Experimental results

When Cu (polycrystal) is measured, the density is 8945 kg/m³.

When ZrSi2 (orthorhombic) is measured, the density is 4860 kg/m³.